Task: give the experimental result for CdGeAs2 (at 10000 nm, along c).
Answer: refractive index 3.5942

Task: give the experimental result for InN (film, 3e+20 carriers per cm³, at 1000 nm, 300 K).
Answer: refractive index 2.56

Task: give the experimental result for Ca4MgB12As2O28(H2O)18 (at 589 nm, teruggite, greatest principal value).
Answer: refractive index 1.551

Task: give the experimental result for (NH4)2SO4.
Answer: refractive index 1.52

Q: What refractive index has been measured for Ba2NaNb5O15 (at 589 nm, single reading)?
A: 2.31.

Task: give the experimental result for RbH2PO4 (at 532 nm, along c, 293 K).
Answer: refractive index 1.48

Q: What refractive index has been measured for LiAlSi2O6?
A: 1.6.

Task: give the experimental result for AgGaS2 (I-42d, at 2000 nm, along c).
Answer: refractive index 2.3637

Task: give the experimental result for AlAs (F-43m, at 570 nm, zincblende, approximate, near band-gap wavelength).
Answer: refractive index 3.2

Q: What refractive index has been measured for KCl (at 400 nm)?
A: 1.5107.

Q: What refractive index has been measured for SiO2 (P42/mnm, at 589 nm, stishovite (rutile type), printed as n_beta though uniaxial)?
A: 1.81.

Task: give the experimental result for Ca3Al2O6(CaCO3)3(H2O)29 (at 589 nm, calcium aluminate tricarbonate hydrate, dried over Mg(ClO4)2, partly dehydrated from 32 H2O, greatest principal value).
Answer: refractive index 1.48

Task: give the experimental result for Si (at 4000 nm, pure, transmission grade).
Answer: refractive index 3.4289

Task: give the experimental result for K(Nb0.37Ta0.63)O3 (at 633 nm, 293 K).
Answer: refractive index 2.29

Q: What refractive index has been measured for Si (at 653 nm)?
A: 3.847.

Q: What refractive index has been measured for Si (at 436 nm)?
A: 4.84.

Q: What refractive index has been measured for InP (long-wavelength limit, n infinity)?
A: 3.1.

Q: What refractive index has been measured for KCl (Fm-3m, at 10600 nm, NaCl type)?
A: 1.45.

Task: give the experimental result for BaF2 (at luminescence peak).
Answer: refractive index 1.5

Q: What refractive index has been measured for CaY2Mg2Ge3O12 (Ia-3d, garnet)?
A: 1.83.

Task: give the experimental result for AlSb.
Answer: refractive index 3.19

Q: What refractive index has been measured for Y3Al5O12 (at 1064 nm, Nd-doped, about 1%)?
A: 1.82.

Task: give the experimental result for SiO2 (amorphous, at 10000 nm).
Answer: refractive index 2.69

Task: give the experimental result for BaSiO3 (at 589 nm, orthorhombic, least principal value).
Answer: refractive index 1.673

Q: What refractive index has been measured for (ZrO2)0.89(Y2O3)0.11 (at 589.3 nm, cubic)?
A: 2.1653.

Task: give the experimental result for NaMnOHPO4(H2O)2 (at 589 nm, greatest principal value).
Answer: refractive index 1.737

Task: give the experimental result for ZnS (visible).
Answer: refractive index 2.33

Task: give the experimental result for HfO2 (P21/c, film, at 630 nm, monoclinic, sputtered 120 min, 410 nm thick).
Answer: refractive index 1.88

Task: give the experimental result for MgAlBO4 (Pnma, at 589 nm, sinhalite, middle principal value).
Answer: refractive index 1.698

Task: give the experimental result for Ca5Si6O17(H2O) (at 589 nm, tobermorite, least principal value).
Answer: refractive index 1.6

Q: What refractive index has been measured for CuF2(H2O)2 (C2/m, at 589 nm, monoclinic, least principal value)?
A: 1.502.

Task: give the experimental result for CaF2 (Fm-3m, at 589 nm, fluorite, red synthetic stone, probably doped).
Answer: refractive index 1.43